Laboratory data

PbCeF6 (LaF3 type) | measured | unit cell a = 7.214 Å, c = 7.287 Å
KNO3 (R-3c, calcite type, 401 K) | measured | unit cell a = 5.423 Å, c = 19.277 Å